Experimental results

compound & method & unit cell \\
\hline
SiO2 (P6422, β-quartz) & experiment & a = 5 Å, c = 5.46 Å \\
Ca3Fe2(OH)6.64(SiO4)1.34 (Ia-3d, hydroandradite) & experiment & a = 12.43 Å \\
BaNiTb2O5 & experiment & a = 3.783 Å, b = 5.8 Å, c = 11.407 Å \\
Be (hexagonal) & experiment & a = 2.286 Å, c = 3.584 Å \\
YCoGe (TiNiSi type) & experiment & a = 6.88 Å, b = 4.212 Å, c = 7.258 Å \\
BMo2 (I4/mcm, C16) & experiment & a = 5.547 Å, c = 4.739 Å \\
CuPbAsS3 (orthorhombic) & experiment & a = 8.125 Å, b = 8.748 Å, c = 7.644 Å \\
Mn1.54Ga (P4/mmm, film, L1_0, on MgO (001)) & experiment & a = 3.91 Å, c = 3.6 Å \\
NH4MnCl3 (Pm-3m, cubic perovskite) & experiment & a = 5.042 Å \\
NdCrO3 (polycrystal, orthorhombic perovskite) & experiment & a = 5.482 Å, b = 7.689 Å, c = 5.418 Å \\
Er0.8Pr1.2Co13Mn4 & experiment & a = 8.435 Å, c = 12.42 Å \\
(UO2)2CO3(OH)2(H2O)4 (oswaldpeetersite) & experiment & a = 4.143 Å, b = 14.098 Å, c = 18.374 Å \\